Pr(Ti0.5Mo0.5)O4 (I41/a, scheelite) by measurement -> unit cell a = 5.22 Å, c = 11.513 Å